composition & method & electron mobility [cm²/(V s)] \\
\hline
SiC (film, polycrystalline CVD film, phosphorus-doped n-type, carrier density below 5e19 cm-3, Hall) & experiment & 14 \\
ZnO (undoped) & experiment & 180 \\
ZnO (film, 1.4e+20 carriers per cm³, F-doped, 1.0 at.% F, ALD film on glass, Hall, 298 K) & experiment & 24.2 \\
SnO2 (1e+18 carriers per cm³, Sb-doped, Hall, 298 K) & experiment & 150 \\
ZnSe (sphalerite, 298 K) & experiment & 540 \\
ZnO & experiment & 170 \\
CdTe (F-43m, zincblende, unintentionally doped) & experiment & 1050 \\
GaP (7.4e+17 carriers per cm³, n-type, 293 K) & experiment & 105 \\
In2O3 (film, 8e+18 carriers per cm³, body-centred cubic, undoped, n-type, sprayed polycrystalline film, Hall) & experiment & 1.17 \\
BaSnO3 (Nd-doped, flux-grown, Hall, 298 K) & experiment & 174 \\
PbS (Fm-3m, halite) & experiment & 575 \\
InAs (bulk) & experiment & 40000 \\